Values from experiment

Measurements on BiI3 (hexagonal) yield a melting point of 408 °C.